Values from experiment

compound	defect level above the valence band (lab-measured) [eV]
Si (for interstitial C-interstitial O pair)	0.36
CdTe (for Te antisite-Cd vacancy complex)	0.79